composition, source, refractive index
"AgI (at 1318 nm, hexagonal, along c)", measured, 2.115
"Ba(UO2)4(PO4)2(OH)4(H2O)8 (at 589 nm, bergenite, approximate value, greatest principal value)", measured, 1.698
"Ca3Al2(SiO4)3 (Ia-3d, at 589 nm, grossular garnet, end-member value)", measured, 1.734
"MgSO4(H2O)7 (at 589 nm, epsomite, middle principal value)", measured, 1.455
"Zn2AsO4(OH) (at 589 nm, least principal value)", measured, 1.742
"K2Pu(NO3)6 (at 589 nm, middle principal value)", measured, 1.633
"Fe2O3 (at 589 nm, hematite, mean of principal indices)", measured, 3.08
"KAl2(AlSi3O10)(OH)2 (at 589 nm, muscovite, natural pink muscovite, minor Fe, Mn, Li, Rb, F, middle principal value)", measured, 1.586
Pb (at 532 nm), measured, 2.79
"NaAlSiO4 (at 589 nm, nepheline, in the basal plane)", measured, 1.546
"CdS (film, at 550 nm)", measured, 2.4
"Ca3Fe2(SiO4)3 (Ia-3d, at 589 nm, andradite, natural gem mineral)", measured, 1.89
"CuTeO3(H2O) (Pmma, at 589 nm, graemite, middle principal value)", measured, 1.96
"K0.8Na0.2Ba2Nb5O15 (at 633 nm, tetragonal tungsten bronze, along c, 298 K)", measured, 2.23
"Co (at 476.8 nm, along c)", measured, 1.81
"Ba3Ge2O7 (at 589 nm, single index given)", measured, 1.767
"Zn4(OH)6SO4(H2O)5 (at 589 nm, middle principal value)", measured, 1.565
"LiMnPO4 (at 589 nm, lithiophilite, middle principal value)", measured, 1.666
"Ca(IO3)2 (P21/c, at 589 nm, lautarite, middle principal value)", measured, 1.84
"Al2SiO5 (P-1, at 589 nm, kyanite, least principal value)", measured, 1.713
"MgCO3(H2O)3 (at 589 nm, greatest principal value)", measured, 1.527
"KAl3Si3O10(OH)2 (muscovite, 293 K)", measured, 1.58
"BaSO4 (baryte, average index)", measured, 1.64
"Na3Mg(PO4)(CO3) (P21/m, at 589 nm, bradleyite, greatest principal value)", measured, 1.56